Measured properties

Measurements on Mo3Os yield a melting point of 2400 °C. Measurements on Na2HPO4(H2O)12 (hydrate loses water, 12 to 2) yield a melting point of 36.5 °C. By experiment, one obtains for Pd5As2 (congruent) a melting point of 860 °C. By experiment, one obtains for NH4Cr(SO4)2(H2O)12 (melts in its own water of crystallisation) a melting point of 94 °C. Measurements on Ga5Lu3 (congruent) yield a melting point of 1280 °C. By experiment, one obtains for Mn(NO3)2(H2O)4 a melting point of 37 °C. Measurements on Ca(NO3)2(H2O)4 yield a melting point of 42.4 °C. Measurements on KMgF3 yield a melting point of 1070 °C. By experiment, one obtains for Al (commercial purity 99.5%) a melting point of 660 °C. By experiment, one obtains for BaAl2Si2O8 (celsian, monoclinic) a melting point of 1715 °C. By experiment, one obtains for FeGe2 a melting point of 866 °C. Measurements on As2Cu5 (incongruent) yield a melting point of 710 °C. Measurements on Fe2P yield a melting point of 1360 °C. By experiment, one obtains for BeCl2(H2O)4 a melting point of 96 °C. Measurements on ZrC (Fm-3m, NaCl type (B1)) yield a melting point of 3540 °C. By experiment, one obtains for FeBe2 a melting point of 1483 °C. Measurements on BeAl2O4 (Pnma, alexandrite, Cr3+-doped laser crystal) yield a melting point of 1870 °C. By experiment, one obtains for NaI (Tl-doped scintillator) a melting point of 650 °C. Measurements on KNb3O8 (incongruent) yield a melting point of 1234 °C. Measurements on Re2O7 (approximate) yield a melting point of 297 °C. Measurements on H2SO4 (100% acid) yield a melting point of 10.36 °C. By experiment, one obtains for TiO2 a melting point of 1825 °C. By experiment, one obtains for GeOCl2 (solidification point) a melting point of -56 °C. Measurements on S (monoclinic) yield a melting point of 115 °C.